Experimental results

- Na0.5K0.5NbO3 (ceramic, hot-pressed, 98% dense): ferroelectric Curie temperature (experimental) 420 °C
- Ba2NaNb5O15: ferroelectric Curie temperature (experimental) 580 °C
- AgNbO3 (ferroelectric to antiferroelectric transition, not to paraelectric): ferroelectric Curie temperature (experimental) 67 °C
- LiNbO3 (congruent composition, 48.35-48.40 mol% Li2O): ferroelectric Curie temperature (experimental) 1140 °C
- BaTiO3 (ceramic): ferroelectric Curie temperature (experimental) 128 °C
- Na0.485K0.485La0.01Nb0.95Ta0.05O3 (ceramic): ferroelectric Curie temperature (experimental) 340 °C
- K0.38Na0.52Li0.04Nb0.86Ta0.10Sb0.04O2.97 (ceramic): ferroelectric Curie temperature (experimental) 276 °C
- Na0.5Bi4.5Ti4O15 (ceramic, bismuth layer structure, m = 4, grain-oriented by hot forging, 0.1 wt% MnCO3 added): ferroelectric Curie temperature (experimental) 660 °C
- Ba0.78Pb0.22TiO3 (ceramic): ferroelectric Curie temperature (experimental) 215 °C
- BaTiO3 (ceramic, cubic to tetragonal, at 100 kHz): ferroelectric Curie temperature (experimental) 120 °C
- Ba0.9Sr0.1TiO3 (ceramic, at 1 kHz, diffuse peak, sub-micron grains): ferroelectric Curie temperature (experimental) 100 °C
- (K0.44Na0.52Li0.04)(Nb0.86Ta0.10Sb0.04)O3 (ceramic, tetragonal perovskite): ferroelectric Curie temperature (experimental) 253 °C
- LiNbO3 (doped with 5.24 mol% Mg, congruent Li/Nb 0.946): ferroelectric Curie temperature (experimental) 1210 °C
- Ba6Ti2Nb8O30 (tetragonal tungsten bronze): ferroelectric Curie temperature (experimental) 245 °C
- Pb3MgNb2O9 (ceramic, perovskite, relaxor, from permittivity maximum): ferroelectric Curie temperature (experimental) -8 °C
- K0.5Na0.5NbO3 (ceramic, tetragonal-cubic transition): ferroelectric Curie temperature (experimental) 440 °C
- Ba0.5Sr0.5Nb2O6 (P4bm): ferroelectric Curie temperature (experimental) 130 °C
- K0.475Na0.475Sr0.05Nb0.95Ti0.05O3 (ceramic, perovskite): ferroelectric Curie temperature (experimental) 277 °C
- SrBi2Nb2O9 (ceramic, approximate): ferroelectric Curie temperature (experimental) 450 °C
- Pb5Ge2SiO11: ferroelectric Curie temperature (experimental) 60 °C
- Ba0.5Ca0.5Nb2O6: ferroelectric Curie temperature (experimental) 140 °C
- K0.475Na0.475Li0.05NbO3 (tetragonal to cubic transition, from permittivity): ferroelectric Curie temperature (experimental) 426 °C
- BaTiO3 (tetragonal, cubic-tetragonal transition, first-order): ferroelectric Curie temperature (experimental) 134 °C
- Ba0.80Sr0.20TiO3 (ceramic): ferroelectric Curie temperature (experimental) 77 °C
- BaTiO3 (perovskite, cubic to tetragonal, on cooling): ferroelectric Curie temperature (experimental) 130 °C
- KNO3 (III, approximate upper limit of metastable phase, on cooling): ferroelectric Curie temperature (experimental) 125 °C
- BaTiO3 (perovskite, approximate, cubic to tetragonal on cooling): ferroelectric Curie temperature (experimental) 131 °C
- Pb0.64Bi0.36Ti0.64Sc0.36O3 (ceramic, perovskite): ferroelectric Curie temperature (experimental) 450 °C
- PbZn0.3033Nb0.6067Ti0.09O3: ferroelectric Curie temperature (experimental) 175 °C